Experimental results

| composition | piezoelectric coefficient d33 [pC/N], experimental |
|---|---|
| PbMg0.225Nb0.45Ti0.325O3 (ceramic, 98% <001> textured, 1% BaTiO3 template, along [001]) | 1000 |
| Ba(Ti0.96Sn0.04)O3 | 205 |
| K0.5Na0.5NbO3 (ceramic, spark plasma sintered, about 99% dense) | 148 |
| PbZn0.3033Nb0.6067Ti0.09O3 (tetragonal perovskite, poled along pseudocubic [001], along [001], 403 K) | 795 |
| BaTiO3 (ceramic, undoped, sintered at 1400 C) | 158 |
| Na0.5Bi4.5Ti4O15 (ceramic, 0.1 Mn-doped, hot-forged, grain-oriented (F = 0.98)) | 33.7 |
| Bi3.99Ti2.98V0.02O12 (ceramic, 298 K) | 26 |
| BaTi0.89Sn0.11O3 (ceramic, R-O-T-C phase convergence, 298 K) | 1120 |